Experimental results

formula	isomer shift (experimental) [mm/s]
SnF2 (relative to SnO2; center shift, for Sn, 77 K)	3.67
FeNiF5(H2O)7 (relative to metallic Fe, for Fe, 293 K)	0.42